Reported measurements

| composition | optical gap [eV], lab-measured |
|---|---|
| RbCl (band gap or two-photon absorption threshold) | 8.2 |
| Na0.44Bi0.44Ba0.12TiO3 (ceramic, UV-visible) | 3.14 |
| Al0.01Sn0.99O2 (P42/mnm, film, rutile, direct allowed, nominal 1% Al, sol-gel film, Tauc plot) | 3.59 |
| SiC (cubic, optical absorption, 300 K) | 2.2 |
| TaON (powder, baddeleyite-type, absorption edge at 520 nm) | 2.5 |
| Cr2O3 (film, electron-beam evaporated, unheated substrate) | 2.67 |
| B (R-3m, β-rhombohedral, E parallel to c, along c) | 1.63 |
| LaCuOSe (film, Mg-doped, degenerate p-type, 40 nm film) | 2.8 |